Task: give the experimental result for NH4Fe(CrO4)2 (P21, α).
Answer: density 2.98 g/cm³

Task: give the experimental result for Er (hexagonal, 293 K).
Answer: density 9.04 g/cm³

Q: What density has been measured for NH4Nd(SO4)2(H2O)4 (298 K)?
A: 2.59 g/cm³.

Q: What density has been measured for Fe2O3 (hematite, approximate, 298 K)?
A: 5.25 g/cm³.

Q: What density has been measured for Ba3MnNb2O9 (ceramic, pseudocubic perovskite)?
A: 6.337 g/cm³.

Q: What density has been measured for CaF2 (cubic, Eu-doped)?
A: 3.18 g/cm³.

Task: give the experimental result for NaI(H2O)2 (P-1, triclinic).
Answer: density 2.448 g/cm³

Task: give the experimental result for CaMnSi2O6 (johannsenite).
Answer: density 3.56 g/cm³

Q: What density has been measured for Co(IO3)2 (P6322)?
A: 5.008 g/cm³.

Task: give the experimental result for NiO.
Answer: density 6.84 g/cm³

Q: What density has been measured for EuSi2 (β)?
A: 5.5 g/cm³.

Task: give the experimental result for Ni31Si12 (hexagonal, calculated from X-ray lattice constants).
Answer: density 7.56 g/cm³

Q: What density has been measured for Mn3O4 (I41/amd, hausmannite, X-ray density)?
A: 4.834 g/cm³.

Q: What density has been measured for KClO3?
A: 2.36 g/cm³.

Q: What density has been measured for CaSiO3 (wollastonite (triclinic))?
A: 2.91 g/cm³.

Task: give the experimental result for Lu2S3 (R-3c, corundum).
Answer: density 6.26 g/cm³

Task: give the experimental result for CaSe.
Answer: density 3.806 g/cm³

Q: What density has been measured for Pb3TeO4I2 (powder, tetragonal)?
A: 7.73 g/cm³.

Task: give the experimental result for Na2CaMg(PO4)2 (brianite, synthetic).
Answer: density 3.1 g/cm³

Task: give the experimental result for HfC (cubic).
Answer: density 12.67 g/cm³

Task: give the experimental result for NbN0.927 (cubic, 300 K).
Answer: density 8.3 g/cm³

Q: What density has been measured for Al (99.999% purity, 298 K)?
A: 2.6981 g/cm³.

Q: What density has been measured for K3NaFeCl6 (R-3c, rinneite)?
A: 2.347 g/cm³.

Task: give the experimental result for Be3Al2(SiO3)6 (beryl (emerald)).
Answer: density 2.72 g/cm³